composition	standard entropy (experimental) [J/(mol K)]
TiCl3 (R-3, D0_5, 298 K)	143.9
Te (α-Te, 298 K)	49.221
Ba (α, sample contained impurities, 298.15 K)	62.475
CoO (cubic, 298 K)	53
PbSiO3 (298 K)	109.7
HfO2 (298 K)	59.37
CaCr2O4 (orthorhombic)	121
Fe0.875S (pyrrhotite, 298.15 K)	60.7
Li (Im-3m, bcc, 298 K)	28
UO2F2 (298.15 K)	135.56
BeAl2O4 (chrysoberyl, 298 K)	66.25
PbSe (from cell data at 490-600 K, recalculated to 298.15 K, 298.15 K)	109.6
Ga2O3 (β, monoclinic)	85
NiSO4(H2O)6 (retgersite (α), 298 K)	334.5
NH4NO3 (solid, 298 K)	151
CaCr2O4 (298 K)	125.23